Si (n-type, amorphous alloy contact, annealed, with Mo58Ni42) was studied experimentally, and its Schottky barrier for electrons equals 0.64 eV.
As measured, GaAs (n-type, apparent barrier, annealed at 50 C, inhomogeneous interface, with Al) is found to have a Schottky barrier for electrons of 0.77 eV.
Si (n-type Si, with Mo) was studied experimentally, and its Schottky barrier for electrons equals 0.68 eV.
SiC (P63mc, 4H, annealed contact, homogeneous barrier from Tung's model, with WC) was studied experimentally, and its Schottky barrier for electrons equals 1.11 eV.
As measured, GaAs (n-type, HCl:H2O cleaned, as-deposited contact, with Ag) is found to have a Schottky barrier for electrons of 0.88 eV.
As measured, InP ((110) face, n-type, chemically etched surface, with Al, 300 K) is found to have a Schottky barrier for electrons of 0.47 eV.
As measured, SiC (P63mc, 4H, effective barrier, inhomogeneous contact, annealed at 500 C, with Mo, 298 to 498 K) is found to have a Schottky barrier for electrons of 0.9 eV.
As measured, GaN (ion sputtered and annealed surface, with Al) is found to have a Schottky barrier for electrons of 0.9 eV.